## Nd2Fe14BH4 (P42/mnm, 4e site, for Fe, 300 K)
Experimental results
ordered moment: 2.4 μB

## (NH4)2FeCl5(H2O) (P21/c, incommensurate cycloidal structure, zero field, for Fe, 2 K)
Experimental results
ordered moment: 3.8 μB

## Cr (powder, average moment per atom, for Cr)
Experimental results
ordered moment: 0.4 μB

## TmAl (Pbcm, site II, for Tm, 4.2 K)
Experimental results
ordered moment: 5.5 μB

## ErRh4B4 (polycrystal, low-temperature ferromagnetic phase, for Er, in the basal plane)
Experimental results
ordered moment: 5.6 μB

## NpSn3 (Pm-3m, AuCu3 type, for Np)
Experimental results
ordered moment: 0.28 μB

## Tb2O2S (P-3m1, for Tb, 1.5 K)
Experimental results
ordered moment: 8.36 μB

## UPt3 (hcp, for U)
Experimental results
ordered moment: 0.02 μB

## DySb (Fm-3m, NaCl type, zero field, tetragonally distorted, moment parallel to [001], for Dy, 6 K)
Experimental results
ordered moment: 9.5 μB

## SrFe2As2 (for Fe)
Experimental results
ordered moment: 0.94 μB

## PrSn3 (polycrystal, for Pr, 4.2 K)
Experimental results
ordered moment: 2.08 μB

## UAs (Fm-3m, NaCl type, type IA phase, just below the 63 K moment-jump transition, for U)
Experimental results
ordered moment: 2.24 μB